Experimental results

Researchers measured Fe0.95Si0.05 (along [111], 298 K) and found that its saturation magnetostriction is -7 10⁻⁶.
Researchers measured Mn0.6Zn0.1Fe2.1O4 (along [100], 300 K) and found that its saturation magnetostriction is -14 10⁻⁶.